formula	density (measured) [g/cm³]
SiO (amorphous, film)	2.1
Cs2BaI4 (Eu-doped)	4.5
MgAlBO4 (sinhalite)	3.48
U (α, orthorhombic, A20, 293 K)	19.042